formula, source, heat of fusion [kJ/mol]
"O2 (solid, at triple point, per mole O2)", experimental, 0.4448
Al, experimental, 10.66
Zr (oxide-contaminated sample), experimental, 14.8
Tm, experimental, 16.9
As2O3 (cubic), experimental, 24.89
Ni, experimental, 17.56
NaClO3 (cubic), experimental, 21.3
Br2 (solid), experimental, 10.55
SrI2, experimental, 19.665
Pb, experimental, 5.125
"Ge (Fd-3m, diamond-type)", experimental, 35
SnBr4, experimental, 12.2
Na2CO3 (hexagonal), experimental, 29.7
As (grey), experimental, 24.44
Tl, experimental, 4.3
Ga2O3, experimental, 109
"Pb (Fm-3m, fcc)", experimental, 4.81
"UO2 (recommended value, from slightly hyperstoichiometric samples)", experimental, 75
ThCl4, experimental, 61.46
MgF2 (1536 K), experimental, 58.16
CoCl2, experimental, 44.77
AlCl3, experimental, 35.35
SrI2, experimental, 19.7
TlNO3, experimental, 9.6
"Mg2Al4Si5O18 (metastable congruent melting, 1740 K)", experimental, 346
CrSi2, experimental, 128
Hf, experimental, 26.1
Bi, experimental, 10.87
GaBr3, experimental, 12.1
BCl3, experimental, 2.1
H2O2 (solid), experimental, 12.22
GeO2, experimental, 16.8